Measured properties

Experiments find that TiO2 (film, oxidised Ti film, with GaN, GaN's edge is higher) has a size of the valence band offset of 0.09 eV.
Experiment gives CuGaSe2 (chalcopyrite, with ZnSe) a size of the valence band offset of 0.6 eV.
Experiment gives ZrO2 (Ga2O3 is beta phase, with Ga2O3, ZrO2's edge is higher) a size of the valence band offset of 0.3 eV.
Experiments find that InAs (film, strained InAs on AlSb, AlAs-like interface, with AlSb, AlSb's edge is higher) has a size of the valence band offset of 0.22 eV.
Experiments find that AlAs ((001) face, GaAs grown on AlAs, no interlayer, with GaAs, GaAs's edge is higher, 298 K) has a size of the valence band offset of 0.46 eV.
Experiments find that ZnSe (Ge overlayer on f substrate, with Ge, Ge's edge is higher) has a size of the valence band offset of 1.4 eV.
Experiments find that GaAs0.51Sb0.49 (with InP) has a size of the valence band offset of 0.75 eV.
Experiment gives GaAs ((110) face, amorphous Si on GaAs(110), with Si, Si's edge is higher) a size of the valence band offset of 0.05 eV.
Experiment gives AlAs (with GaAs) a size of the valence band offset of 0.42 eV.
Experiment gives (Al0.35Ga0.65)2O3 (β, ALD Al2O3, type I, with Al2O3, (Al0.35Ga0.65)2O3's edge is higher) a size of the valence band offset of 0.28 eV.
Experiments find that AlSb (F-43m, zincblende, with InAs, AlSb's edge is higher) has a size of the valence band offset of 0.09 eV.
Experiments find that GaP (Si overlayer on f substrate, with Si, Si's edge is higher) has a size of the valence band offset of 0.95 eV.